{"formula": "Ag2MoO4", "source": "measured", "formation enthalpy [kcal/mol]": -216.6}
{"formula": "Pr(NO3)3(H2O)6 (298 K)", "source": "measured", "formation enthalpy [kcal/mol]": -731.05}
{"formula": "UB2 (298 K)", "source": "measured", "formation enthalpy [kcal/mol]": -39.3}
{"formula": "MnCO3 (precipitated, 298 K)", "source": "measured", "formation enthalpy [kcal/mol]": -211.1}
{"formula": "UO2CrO4(H2O)5.5 (298 K)", "source": "measured", "formation enthalpy [kcal/mol]": -838.8}
{"formula": "RbOH(H2O) (298 K)", "source": "measured", "formation enthalpy [kcal/mol]": -177.8}
{"formula": "MoO2Cl2(H2O) (298 K)", "source": "measured", "formation enthalpy [kcal/mol]": -245.4}
{"formula": "GdCl3 (298 K)", "source": "measured", "formation enthalpy [kcal/mol]": -245}
{"formula": "CaAl2Si2O8(H2O)2 (lawsonite, 298 K)", "source": "measured", "formation enthalpy [kcal/mol]": -1165.2}
{"formula": "Ca2SiO4 (298 K)", "source": "measured", "formation enthalpy [kcal/mol]": -538}
{"formula": "CaAl2Si2O8 (anorthite, 298 K)", "source": "measured", "formation enthalpy [kcal/mol]": -1012.5}
{"formula": "CuBr (298 K)", "source": "measured", "formation enthalpy [kcal/mol]": -26.7}